Laboratory data

Experiment gives NaCl a density of 2.181 g/cm³. Experiment gives Pb2Sb2S5 (monoclinic, calculated from lattice parameters) a density of 5.692 g/cm³. Experiment gives Ca2ZnBe(PO4)2(PO3OH)(H2O)4 (P-1, ehrleite, calculated from cell) a density of 2.62 g/cm³. Experiments find that Ca3V10O28(H2O)16 has a density of 2.22 g/cm³. Experiment gives BeSe (F-43m, zincblende, calculated density) a density of 4.32 g/cm³. Experiment gives Li8PuO6 (hexagonal) a density of 4.42 g/cm³. Experiment gives KHSO4 (293 K) a density of 2.4 g/cm³. Experiment gives Ti (α (hcp), 293 K) a density of 4.5 g/cm³. Experiment gives GaP (F-43m, zinc blende) a density of 4.138 g/cm³. Experiments find that Ru2Be17 has a density of 3.54 g/cm³. Experiments find that As (298 K) has a density of 5.77 g/cm³. Experiment gives U0.8Pu0.2O1.97 (theoretical density, 298 K) a density of 11.04 g/cm³. Experiments find that Al2O3 (R-3c, corundum (ruby), Cr-doped (ruby)) has a density of 3.98 g/cm³. Experiment gives U3O8 (γ) a density of 9.15 g/cm³. Experiments find that YbSi2 (hexagonal) has a density of 7.54 g/cm³. Experiments find that NbC (Fm-3m, rock-salt) has a density of 7.6 g/cm³. Experiment gives MnO2 (Pnma, ramsdellite, measured specific gravity) a density of 4.83 g/cm³. Experiments find that Sn (gray, cubic, 298 K) has a density of 5.769 g/cm³. Experiments find that CaAl2Si3O10(H2O)3 (Cc, scolecite, calculated from X-ray cell) has a density of 2.274 g/cm³. Experiment gives N4S4F4 a density of 2.326 g/cm³. Experiments find that FeS2 (Pa-3, pyrite) has a density of 4.99 g/cm³. Experiment gives C (Fd-3m, film, diamond, CVD film, 60-170 um thick, 296 K) a density of 3.52 g/cm³. Experiment gives PoCl2 (orthorhombic, calculated from X-ray cell) a density of 6.5 g/cm³. Experiment gives Ag9In4 (P-43m, Al4Cu9 type) a density of 9.9 g/cm³. Experiments find that V2O3 (R-3c, rhombohedral, X-ray density) has a density of 5.01 g/cm³. Experiment gives IF6SbF6 (powder, cubic, experimental) a density of 3.48 g/cm³. Experiment gives Cs2Se a density of 4.39 g/cm³. Experiment gives NH3 (solid, 77 K) a density of 0.85 g/cm³. Experiment gives Nb2O5 (amorphous, film, anodic oxide on Nb) a density of 4.4 g/cm³. Experiment gives LiBrO3 (298 K) a density of 3.76 g/cm³. Experiment gives SnTe (Fm-3m, polycrystal, cubic, main phase of sintered pellet with SnO2 and Te) a density of 6.407 g/cm³. Experiments find that Pr3Br(SiS4)2 (X-ray density) has a density of 4.168 g/cm³.